Values from experiment

- KHS (trigonal): density (measured) 1.7 g/cm³
- Pt (fc cubic, 293 K): density (measured) 21.5 g/cm³
- Mn3Al2(SiO4)3 (Ia-3d, garnet): density (measured) 4.197 g/cm³
- IBr (273 K): density (measured) 4.4157 g/cm³
- BeTe (F-43m, zincblende): density (measured) 5.1 g/cm³
- PbO (orthorhombic): density (measured) 9.71 g/cm³
- UO2 (uraninite): density (measured) 10.8 g/cm³
- Rh (specific gravity relative to water): density (measured) 12.44 g/cm³
- MnO2 (polianite, tetragonal, specific gravity of mineral): density (measured) 5 g/cm³
- Mn3V2Ge3O12 (Ia-3d, garnet): density (measured) 5.04 g/cm³
- Os (hexagonal close packed, 293 K): density (measured) 22.61 g/cm³
- CuSmPbS3 (calculated from lattice parameters): density (measured) 6.42 g/cm³
- PbFe12O19 (P63/mmc, magnetoplumbite): density (measured) 5.66 g/cm³
- Bi2Se3 (paraguanajuatite): density (measured) 7.68 g/cm³
- Al2O3 (R-3c, ceramic, α, 99.9% pure, grain size 15-45 um): density (measured) 3.99 g/cm³
- LiYbF4 (I41/a, scheelite): density (measured) 6.08 g/cm³
- La0.7Pb0.3Fe0.5Ti0.5O3 (powder, orthorhombic perovskite, X-ray density): density (measured) 7.07 g/cm³
- Ta (cubic, 298 K): density (measured) 16.626 g/cm³
- Mn (specific gravity of solid metal): density (measured) 7.3 g/cm³
- BaAl2Si3O10(H2O)4 (eddingtonite): density (measured) 2.8 g/cm³
- BiCuSeO (P4/nmm, theoretical density from cell, 298 K): density (measured) 8.9 g/cm³
- CoAs2 (P21/c, arsenopyrite, 298 K): density (measured) 7.48 g/cm³
- Ca4La6(SiO4)6(OH)2 (britholite (apatite group, hexagonal)): density (measured) 4.69 g/cm³
- Ca(OH)2 (portlandite, natural material, specific gravity): density (measured) 2.23 g/cm³